## Pb (conductivity, pure, 273 K)
Experimental results
resistivity: 19.8 μΩ cm

## Al (300 K)
Experimental results
resistivity: 2.66 μΩ cm

## Pd
Experimental results
resistivity: 10.6 μΩ cm

## Mo (bulk)
Experimental results
resistivity: 5.6 μΩ cm

## TiN (film, ion-plated hard coating)
Experimental results
resistivity: 60 μΩ cm

## Ni (295 K)
Experimental results
resistivity: 7.01 μΩ cm

## Cs (solid at melting point, 301.6 K)
Experimental results
resistivity: 21.2 μΩ cm

## Na (Im-3m, bcc, electrical conductivity, 300 K)
Experimental results
resistivity: 4.74 μΩ cm

## ZrN (cubic (A1))
Experimental results
resistivity: 13.6 μΩ cm

## Cu0.256Au0.744 (alloy, composition converted from wt%, 100 K)
Experimental results
resistivity: 9.33 μΩ cm

## Ag (electrical conductivity, 298 K)
Experimental results
resistivity: 1.49 μΩ cm

## Pt0.899Ir0.101 (composition converted from weight percent)
Experimental results
resistivity: 25 μΩ cm

## Au (conductivity, 298 K)
Experimental results
resistivity: 2.44 μΩ cm

## YBa2Cu3O7 (average of a and b directions, in the basal plane, 100 K)
Experimental results
resistivity: 50 μΩ cm

## Ti (polycrystal, 273 K)
Experimental results
resistivity: 42.67 μΩ cm

## Ni3Al (polycrystal, annealed, residual resistivity 1.54 uohm cm, 300 K)
Experimental results
resistivity: 34.2 μΩ cm

## Ag (Fm-3m, fcc, 300 K)
Experimental results
resistivity: 1.63 μΩ cm

## Au0.86Cd0.14 (disordered solid solution)
Experimental results
resistivity: 8.65 μΩ cm

## Pt (conductivity, 99.9% purity)
Experimental results
resistivity: 10.6 μΩ cm

## Al (face-centered cubic)
Experimental results
resistivity: 2.6548 μΩ cm

## W (residual resistivity subtracted, 200 K)
Experimental results
resistivity: 3.2 μΩ cm

## Pd
Experimental results
resistivity: 9.82 μΩ cm

## Al (high purity, 293 K)
Experimental results
resistivity: 2.65 μΩ cm

## Pd (cold worked, 293 K)
Experimental results
resistivity: 10.4 μΩ cm

## Sb (residual resistivity subtracted, 200 K)
Experimental results
resistivity: 25.9 μΩ cm

## TaSe3 (298 K)
Experimental results
resistivity: 600 μΩ cm

## NbSi2 (film, formed by ion-beam-induced silicidation)
Experimental results
resistivity: 60 μΩ cm

## W (bcc, 3500 K)
Experimental results
resistivity: 108.5 μΩ cm

## Os (298 K)
Experimental results
resistivity: 9.62 μΩ cm

## In (293 K)
Experimental results
resistivity: 8.37 μΩ cm

## Ti (P63/mmc, hcp, 298 K)
Experimental results
resistivity: 47.8 μΩ cm

## Al0.9448Mg0.0552 (350 K)
Experimental results
resistivity: 5.93 μΩ cm